| composition | unit cell, experimental |
|---|---|
| La1.9Ca1.1Cu2O5.97 (Sr3Ti2O7 type, tetragonal, quenched in air) | a = 3.825 Å, c = 19.404 Å |
| LaCu2Ge2 (I4/mmm, CeAl2Ga2 type) | a = 4.265 Å, c = 10.17 Å |
| Cu5Zn8 (I-43m, γ, D8_2) | a = 8.84 Å |
| SrV10O15 (BaV10O15 type, Ccmb setting) | a = 9.915 Å, b = 11.574 Å, c = 9.324 Å |
| Yb5Se7 (Y5S7 type) | a = 13.074 Å, b = 3.943 Å, c = 12.046 Å |
| Cs2NaAlF6 (6L elpasolite, low-temperature K2LiAlF6 type, metastable high-pressure form I) | a = 6.149 Å, c = 14.93 Å |
| Hg0.8Cr0.2Ba2CuO4.1 (powder, 1201) | a = 3.926 Å, c = 9.306 Å |
| Ar (P63/mmc, hcp, metastable, 4 K) | a = 3.761 Å, c = 6.143 Å |
| Np2O5 (monoclinic) | b = 6.584 Å |
| Y2Co3Ga9 (Y2Co3Ga9 type) | a = 12.718 Å, b = 7.383 Å, c = 9.431 Å |
| K2Zn(CN)4 (Fd-3m) | a = 12.529 Å |
| CoNiSb (P63/mmc, Ni2In type) | a = 3.995 Å, c = 5.168 Å |
| Na7Np6F31 (R-3, Na7Zr6F31 type, rhombohedral, hexagonal axes, along c) | c = 9.785 Å |
| Zr0.963Y0.037O1.9815 (film, tetragonal t, in multiphase coating annealed 1000 h at 1200 C, 3.4 wt% yttria) | a = 3.603 Å, c = 5.182 Å |
| Tb2CoGa8 (P4/mmm, Ho2CoGa8 type) | a = 4.23 Å, c = 11.01 Å |
| CuInSnSe4 (F-43m, film, sphalerite, cubic sphalerite subcell, spray pyrolysis) | a = 5.69 Å |
| Ca3Al2Si3O12 (grossular, synthetic end member) | a = 11.851 Å |
| ZnS (R3m, 15R) | a = 3.83 Å, c = 46.84 Å |
| Sr2SiO4 (β, monoclinic, labelled high-temperature form) | a = 9.753 Å, b = 7.078 Å, c = 5.661 Å |
| NiTiO3 (R-3, ilmenite, 298 K) | a = 5.031 Å, c = 13.788 Å |
| BN (R3m, rhombohedral) | a = 2.498 Å |
| ReF4 (powder, tetragonal cell) | a = 10.12 Å, c = 15.95 Å |
| Pb3Ho(PO4)3 (I-43d, powder, eulytite) | a = 10.291 Å |
| SiO2 (tridymite 2H) | a = 5.046 Å, c = 8.236 Å |